Measured properties

According to lab measurements, Si (double donor, shallow level, approximate, formed by short heat treatment at 450 C, for oxygen thermal donor) has a defect level below the conduction band of 60 meV.

According to lab measurements, ZnO (donor, In on Zn site, for In) has a defect level below the conduction band of 63.2 meV.

In the laboratory, GaP (interstitial donor A, ionization energy, approximate, for Li) shows a defect level below the conduction band of 56 meV.

In the laboratory, Si (donor, NL10 centre, approximate value, for thermal double donor partially passivated by hydrogen) shows a defect level below the conduction band of 36 meV.